The band gap of copper zinc tin selenide (Cu2ZnSnSe4) is 1.0 eV. The band gap in AgAlP2Se6 amounts to approximately 2.42 eV.